In the laboratory, SrCO3 (298 K) shows a formation enthalpy of -1220.1 kJ/mol. In the laboratory, Na2CO3(H2O)10 (natron) shows a formation enthalpy of -4081.3 kJ/mol. In the laboratory, ReSi (298 K) shows a formation enthalpy of -52.7 kJ/mol. In the laboratory, C (diamond, from graphite) shows a formation enthalpy of 1.9 kJ/mol. In the laboratory, Fe2O3 (298 K) shows a formation enthalpy of -823.4 kJ/mol. According to lab measurements, OsS2 (298 K) has a formation enthalpy of -146 kJ/mol. According to lab measurements, CaSO4 (anhydrite, 298 K) has a formation enthalpy of -1432.7 kJ/mol. According to lab measurements, NaI(H2O)2 (triclinic, 298 K) has a formation enthalpy of -886 kJ/mol. In the laboratory, CeC2 (298 K) shows a formation enthalpy of -97.069 kJ/mol. According to lab measurements, Al6Si2O13 (298 K) has a formation enthalpy of -6831.6 kJ/mol. According to lab measurements, Na2SO3(H2O)7 has a formation enthalpy of -3162 kJ/mol. According to lab measurements, NbI5 (298 K) has a formation enthalpy of -270.7 kJ/mol. According to lab measurements, HIO3 (orthorhombic) has a formation enthalpy of -236 kJ/mol. In the laboratory, Ag2S (low-temperature form, transition at 448 K) shows a formation enthalpy of -32.6 kJ/mol. According to lab measurements, SmF3 has a formation enthalpy of -1700 kJ/mol. In the laboratory, UO3 (amorphous, 298 K) shows a formation enthalpy of -1209 kJ/mol. In the laboratory, As2O5 (298 K) shows a formation enthalpy of -914.6 kJ/mol. According to lab measurements, CrO3 (298 K) has a formation enthalpy of -587.01 kJ/mol. In the laboratory, AmO2 (298 K) shows a formation enthalpy of -932.2 kJ/mol. In the laboratory, SeCl4 (298 K) shows a formation enthalpy of -188.4 kJ/mol. According to lab measurements, WCl2O2 has a formation enthalpy of -791 kJ/mol. In the laboratory, Mg(NO3)2(H2O)2 (298 K) shows a formation enthalpy of -1468.4 kJ/mol. In the laboratory, Bi2Se3 (R-3m, tetradymite type, 273 K) shows a formation enthalpy of -140 kJ/mol. According to lab measurements, MnO2 (tetragonal, 298 K) has a formation enthalpy of -520 kJ/mol. In the laboratory, TiO2 (rutile, 298 K) shows a formation enthalpy of -944.6 kJ/mol. In the laboratory, WC (298 K) shows a formation enthalpy of -40.2 kJ/mol. In the laboratory, TeO2 (298 K) shows a formation enthalpy of -323.6 kJ/mol. In the laboratory, ZrC (298.15 K) shows a formation enthalpy of -184.3 kJ/mol. According to lab measurements, PtBr2 (cubic) has a formation enthalpy of -100 kJ/mol. In the laboratory, Ni3S2 (hexagonal, 298 K) shows a formation enthalpy of -216.3 kJ/mol. According to lab measurements, Sr3UO6 (from dissolution in 5.075 M HCl, 298 K) has a formation enthalpy of -3255.4 kJ/mol. According to lab measurements, ZrO2 (298 K) has a formation enthalpy of -1100 kJ/mol.